NaCl by measurement -> valence band width 1.8 eV
InSb (Γ1v to valence band maximum) by measurement -> valence band width 11 eV